Experimental results

Experiment gives Mg a Debye temperature of 406 K.
Experiments find that Cr (Im-3m, bcc, low-temperature limit, calorimetric, 0 K) has a Debye temperature of 600 K.
Experiments find that GdNi (Cmcm, polycrystal, CrB type, Debye plus linear term fitted above Curie point, calorimetric) has a Debye temperature of 205 K.
Experiment gives Sc (calorimetric) a Debye temperature of 345 K.
Experiments find that FeS2 (high-temperature value from specific heat, calorimetric) has a Debye temperature of 620 K.
Experiments find that Ce (Fm-3m, γ, fcc) has a Debye temperature of 138 K.
Experiment gives In (I4/mmm, face-centred tetragonal, 298 K) a Debye temperature of 129 K.
Experiments find that C (Fd-3m, diamond, not from elastic moduli) has a Debye temperature of 2219 K.